By experiment, one obtains for Co (atomisation enthalpy at 298 K from standard-state element, 298 K) a cohesive energy of 426.7 kJ/mol.

By experiment, one obtains for Xe (solid, sublimation enthalpy) a cohesive energy of 16 kJ/mol.

Measurements on Mg (standard enthalpy of atomization at 298 K, 298 K) yield a cohesive energy of 150 kJ/mol.

By experiment, one obtains for C (graphite, enthalpy of atomization at 298 K, 298 K) a cohesive energy of 716.7 kJ/mol.